Values from experiment

ZnO (donor, approximate value, for Zn interstitial) | measured | defect level below the conduction band 5 kJ/mol